Values from experiment

As measured, MgO (zero pressure) is found to have a Poisson's ratio of 0.18.
As measured, Al (isotropic, typical value, 298 K) is found to have a Poisson's ratio of 0.33.